{"formula": "NH4Cl (solid, 78 to 195 K)", "source": "measured", "volume thermal expansion coefficient [10⁻⁶/K]": 90}
{"formula": "C (graphite, 298 K)", "source": "measured", "volume thermal expansion coefficient [10⁻⁶/K]": 28.302}
{"formula": "Al2SiO4F2 (topaz)", "source": "measured", "volume thermal expansion coefficient [10⁻⁶/K]": 14.9}
{"formula": "PbS (galena)", "source": "measured", "volume thermal expansion coefficient [10⁻⁶/K]": 60}
{"formula": "PbBr2 (298 to 323 K)", "source": "measured", "volume thermal expansion coefficient [10⁻⁶/K]": 90}
{"formula": "RbI (mean over range printed as 0-79 C)", "source": "measured", "volume thermal expansion coefficient [10⁻⁶/K]": 119}
{"formula": "MgSiO3 (R-3, ilmenite)", "source": "measured", "volume thermal expansion coefficient [10⁻⁶/K]": 24}
{"formula": "ZnO", "source": "measured", "volume thermal expansion coefficient [10⁻⁶/K]": 15}